Eu (standard enthalpy of atomisation) | experimental | cohesive energy 175.3 kJ/mol
BiCl3 (enthalpy of atomisation at 298.15 K, 298 K) | experimental | cohesive energy 951.2 kJ/mol
Ho (enthalpy of atomisation at 298 K, not 0 K, 298 K) | experimental | cohesive energy 300.6 kJ/mol
Cr2O3 (standard enthalpy of atomisation at 298 K, 298 K) | experimental | cohesive energy 2680.4 kJ/mol
Pt (Fm-3m, fcc) | experimental | cohesive energy 565.22 kJ/mol
C (Fd-3m, diamond) | experimental | cohesive energy 713 kJ/mol
W (heat of sublimation) | experimental | cohesive energy 853 kJ/mol
Ag (heat of atomization at 25 C, 298 K) | experimental | cohesive energy 285 kJ/mol